Experimental results

Q: What elastic constant C11 has been measured for PbMoO4?
A: 109 GPa.

Task: give the experimental result for NH4Al(SO4)2(H2O)12.
Answer: elastic constant C11 25 GPa

Task: give the experimental result for Al (293.2 K).
Answer: elastic constant C11 113 GPa

Q: What elastic constant C11 has been measured for Fe3O4 (Fd-3m, magnetite, spinel, 298 K)?
A: 270 GPa.

Q: What elastic constant C11 has been measured for C?
A: 1070 GPa.

Q: What elastic constant C11 has been measured for Y3Fe5O12 (298 K)?
A: 268 GPa.

Q: What elastic constant C11 has been measured for BaSO4 (barite, 298 K)?
A: 95 GPa.

Q: What elastic constant C11 has been measured for Ge (Fd-3m, diamond, 500 K)?
A: 126 GPa.

Q: What elastic constant C11 has been measured for Ge (adiabatic, 298 K)?
A: 128 GPa.

Q: What elastic constant C11 has been measured for Ni (fcc, 300 K)?
A: 247 GPa.

Task: give the experimental result for Be (P63/mmc, α, hcp).
Answer: elastic constant C11 308 GPa

Q: What elastic constant C11 has been measured for KCl (Fm-3m, rocksalt)?
A: 40 GPa.